Laboratory data

B was studied experimentally, and its shear modulus equals 179.2 GPa.

As measured, GaSb (F-43m, zincblende, on (111) plane, derived from elastic constants, along in (111) plane) is found to have a shear modulus of 30.43 GPa.

As measured, Fe (along [111]) is found to have a shear modulus of 59.82 GPa.

As measured, V (bcc) is found to have a shear modulus of 48 GPa.

MgAl7O11.5 (Fd-3m, spinel, 298 K) was studied experimentally, and its shear modulus equals 114.7 GPa.

Cu (Fm-3m, fcc) was studied experimentally, and its shear modulus equals 48.3 GPa.

Ni (Fm-3m, fcc, 298 K) was studied experimentally, and its shear modulus equals 86 GPa.

As measured, Cu (polycrystal, annealed, 298 K) is found to have a shear modulus of 44.1 GPa.

As measured, CaWO4 (I41/a, scheelite, isotropic average, 298 K) is found to have a shear modulus of 37.4 GPa.

SrMoO4 (Hill average from single-crystal elastic constants, 298 K) was studied experimentally, and its shear modulus equals 36.37 GPa.

NbC0.97 (ceramic, hot-pressed, extrapolated to zero porosity, 298 K) was studied experimentally, and its shear modulus equals 214 GPa.

As measured, KCl (650 K) is found to have a shear modulus of 7.57 GPa.

MgO (periclase, Hill average from single-crystal moduli, 298 K) was studied experimentally, and its shear modulus equals 130.8 GPa.

Zn (polycrystal) was studied experimentally, and its shear modulus equals 41.8 GPa.

As measured, Th is found to have a shear modulus of 31 GPa.

As measured, Cu (polycrystal, fcc) is found to have a shear modulus of 47.7 GPa.